Measured properties

composition, source, mean surface energy [J/m²]
"Pt (average over unspecified orientations, 1573 K)", experimental, 2.2
"Fe (δ-ferrite, at low oxygen pressure, before oxygen adsorption lowers it, 1685 K)", experimental, 2.4